According to lab measurements, Xe (solid, sublimation enthalpy) has a cohesive energy of 16 kJ/mol. According to lab measurements, Pb (formation enthalpy of gaseous atoms) has a cohesive energy of 196 kJ/mol.